By experiment, one obtains for NH4H2AsO4 (at 550 nm, r63, unclamped (DC voltage)) a Pockels coefficient of 9.2 pm/V.